{"formula": "PbTe (film, defect-related magnetism, sample-dependent, laser-deposited film)", "source": "experimental", "Curie-Weiss temperature [K]": 75.83}